Experimental results

- LaCeFe14B (at 9 T, 5 K): saturation moment per atom (lab-measured) 1.8 μB
- Pd2MnGe: saturation moment per atom (lab-measured) 0.8 μB
- LaCo13 (4.2 K): saturation moment per atom (lab-measured) 1.5 μB
- Co (crystalline, average Co moment): saturation moment per atom (lab-measured) 1.7 μB
- Ni0.912Si0.088 (extrapolated to 0 K): saturation moment per atom (lab-measured) 0.28 μB
- Nd2YAlFe4O12 (garnet, at 77 K, rises 0.52% per tesla, 77 K): saturation moment per atom (lab-measured) 0.14 μB
- CeFe2H4 (nominal hydrogen content, 4.2 K): saturation moment per atom (lab-measured) 0.59 μB
- Co (derived from saturation magnetisation): saturation moment per atom (lab-measured) 1.7 μB
- ZrZn2 (sample A, 0 K): saturation moment per atom (lab-measured) 0.04 μB
- Fe2O3 (powder, maghemite): saturation moment per atom (lab-measured) 0.48 μB
- CuCr2O4 (at 7400 Oe, 4.2 K): saturation moment per atom (lab-measured) 0.1 μB
- Sr2FeMoO6 (I4/m, tetragonal double perovskite, 11.69% Fe/Mo antisite defects, 5 K): saturation moment per atom (lab-measured) 0.33 μB
- Fe (0 K): saturation moment per atom (lab-measured) 2.2 μB
- NdNi0.67Si1.33 (P6/mmm, AlB2 type): saturation moment per atom (lab-measured) 0.33 μB
- Cu0.85Fe2.15O4 (Fd-3m, spinel, 10 K): saturation moment per atom (lab-measured) 0.3 μB
- Er1.6Pr0.4Co13Fe4 (P63/mmc, Th2Ni17 type, 4.2 K): saturation moment per atom (lab-measured) 1.1 μB
- Tb3Co11B4 (P6/mmm): saturation moment per atom (lab-measured) 0.86 μB
- Co2Cr0.6Fe0.4Al (Fm-3m, polycrystal, L2_1, annealed 1100 K, 24 h): saturation moment per atom (lab-measured) 0.82 μB
- La0.85Ba0.15MnO3 (perovskite, maximum field 2 T, 10 K): saturation moment per atom (lab-measured) 0.72 μB
- Co (P63/mmc, hcp, spin part only, orbital moment excluded): saturation moment per atom (lab-measured) 1.6 μB
- Fe7S8 (pyrrhotite): saturation moment per atom (lab-measured) 0.13 μB
- UGaPt (P-62m, polycrystal, Fe2P type, spontaneous moment, 4.2 K): saturation moment per atom (lab-measured) 0.4 μB
- Ba5Zn2Ti3Fe12O31 (18H): saturation moment per atom (lab-measured) 0.27 μB
- MnB (Pnma, FeB type): saturation moment per atom (lab-measured) 0.96 μB
- Pr2Co13Fe4 (77 K): saturation moment per atom (lab-measured) 1.8 μB
- Mn5Ge3 (film, hexagonal, approximate, epitaxial film on Ge(111)): saturation moment per atom (lab-measured) 1.8 μB
- CuCr2Se3.4Br0.6 (at 10 kOe, 4 K): saturation moment per atom (lab-measured) 0.72 μB
- Ba3Mg2Fe24O41 (Z-type hexagonal ferrite, 0 K): saturation moment per atom (lab-measured) 0.34 μB
- HoAl: saturation moment per atom (lab-measured) 3.5 μB
- Ni (0 K): saturation moment per atom (lab-measured) 0.6 μB
- LaFe10.5Si2.5: saturation moment per atom (lab-measured) 1.4 μB
- CoFe2O4 (spinel, 0 K): saturation moment per atom (lab-measured) 0.53 μB